Experiments find that UO2 (theoretical full density) has a density of 10.96 g/cm³.
Experiment gives FeO(OH) (Cmc21, lepidocrocite) a density of 3.961 g/cm³.
Experiment gives InPO4(H2O)2 (β, monoclinic, calculated from X-ray cell) a density of 3.3 g/cm³.
Experiments find that POF3 (at the melting point) has a density of 1.7 g/cm³.
Experiment gives Ca5(SiO4)2CO3 (paraspurrite) a density of 3 g/cm³.
Experiments find that Al2O3 (ceramic, 99.5% purity) has a density of 3.86 g/cm³.
Experiment gives Ti3GeC2 (P63/mmc, theoretical density from lattice parameters) a density of 5.55 g/cm³.
Experiments find that TlMnCl3 (297 K) has a density of 4.74 g/cm³.
Experiment gives ZrSiO4 (I41/amd, zircon, mineral) a density of 4.7 g/cm³.
Experiments find that Ca0.53Na0.47Al1.53Si2.47O8 (plagioclase feldspar, natural mineral) has a density of 2.68 g/cm³.
Experiments find that Si (293 K) has a density of 2.33 g/cm³.
Experiment gives HNa10B18O30(OH)5 (P-1) a density of 2.337 g/cm³.